Values from experiment

Experiment gives NaFe3(SO4)2(OH)6 (R-3m, at 589 nm, natrojarosite, along c) a refractive index of 1.8.
Experiment gives Ge0.25Se0.75 (amorphous, at 1500 nm) a refractive index of 2.4.
Experiment gives Cs2SO4 (Pnma, at 589 nm, orthorhombic, least principal value) a refractive index of 1.6.
Experiments find that KAl3Si3O10(OH)2 (at 589 nm, muscovite, greatest principal value, 298 K) has a refractive index of 1.6.
Experiments find that Ca2SiO4 (at 589 nm, γ, middle principal value) has a refractive index of 1.6.
Experiment gives Co(ClO4)2(H2O)6 (Pmn21, at 589 nm, pseudo-hexagonal, in the basal plane) a refractive index of 1.5.
Experiment gives BaTiO3 (at 546 nm, tetragonal, along c) a refractive index of 2.4.
Experiments find that SiC (at 589 nm, hexagonal (moissanite), in the basal plane) has a refractive index of 2.6.